{"formula": "MgO (Fm-3m, rock salt)", "source": "measured", "formation enthalpy [kcal/mol]": -146}
{"formula": "Mn2SiO4 (tephroite, 298 K)", "source": "measured", "formation enthalpy [kcal/mol]": -413.3}
{"formula": "Sb2S3 (lilac form; from rhombic S)", "source": "measured", "formation enthalpy [kcal/mol]": -33.9}
{"formula": "Fe2SiO4 (298.15 K)", "source": "measured", "formation enthalpy [kcal/mol]": -353.1}
{"formula": "BeCl2(H2O)4 (298 K)", "source": "measured", "formation enthalpy [kcal/mol]": -436.8}
{"formula": "Sm(IO3)3 (298 K)", "source": "measured", "formation enthalpy [kcal/mol]": -330}
{"formula": "CuAl (298 K)", "source": "measured", "formation enthalpy [kcal/mol]": -9.8}
{"formula": "PbI2 (CdI2 type, 298 K)", "source": "measured", "formation enthalpy [kcal/mol]": -41.92}
{"formula": "Na5P3O10 (form I, quenched, 298 K)", "source": "measured", "formation enthalpy [kcal/mol]": -1051.4}
{"formula": "(NH4)2PdCl6", "source": "measured", "formation enthalpy [kcal/mol]": -244.2}
{"formula": "ThOI2(H2O)3.5 (298 K)", "source": "measured", "formation enthalpy [kcal/mol]": -479.3}
{"formula": "SrCO3 (amorphous)", "source": "measured", "formation enthalpy [kcal/mol]": -281.17}
{"formula": "BaSiF6", "source": "measured", "formation enthalpy [kcal/mol]": -677.42}
{"formula": "EuF3(H2O)0.5 (298 K)", "source": "measured", "formation enthalpy [kcal/mol]": -413.7}
{"formula": "FeO (298 K)", "source": "measured", "formation enthalpy [kcal/mol]": -64.6}
{"formula": "TaCl4 (298 K)", "source": "measured", "formation enthalpy [kcal/mol]": -169.5}
{"formula": "Ag2SO3 (298 K)", "source": "measured", "formation enthalpy [kcal/mol]": -117.3}
{"formula": "SnI2 (298 K)", "source": "measured", "formation enthalpy [kcal/mol]": -34.4}
{"formula": "CaI2 (CdI2 type, 298 K)", "source": "measured", "formation enthalpy [kcal/mol]": -128}
{"formula": "K2O (Fm-3m, anti-fluorite, 298 K)", "source": "measured", "formation enthalpy [kcal/mol]": -86.4}
{"formula": "CsBrO3 (298 K)", "source": "measured", "formation enthalpy [kcal/mol]": -89.82}
{"formula": "CdI2 (298 K)", "source": "measured", "formation enthalpy [kcal/mol]": -48.8}
{"formula": "N2H4(HCl)2 (solid, 298 K)", "source": "measured", "formation enthalpy [kcal/mol]": -90}
{"formula": "NaOH (crystalline II, 298 K)", "source": "measured", "formation enthalpy [kcal/mol]": -101.99}
{"formula": "NiTi (Pm-3m, CsCl type, 298 K)", "source": "measured", "formation enthalpy [kcal/mol]": -15.9}
{"formula": "MoS3 (298 K)", "source": "measured", "formation enthalpy [kcal/mol]": -61}
{"formula": "NaCN (298 K)", "source": "measured", "formation enthalpy [kcal/mol]": -21.4}
{"formula": "PbF2", "source": "measured", "formation enthalpy [kcal/mol]": -159.4}
{"formula": "CsCl (298.15 K)", "source": "measured", "formation enthalpy [kcal/mol]": -103.5}
{"formula": "AuSb2 (298 K)", "source": "measured", "formation enthalpy [kcal/mol]": -4.65}
{"formula": "HI3O8 (298 K)", "source": "measured", "formation enthalpy [kcal/mol]": -92.2}
{"formula": "KHg2 (orthorhombic, 298 K)", "source": "measured", "formation enthalpy [kcal/mol]": -18.5}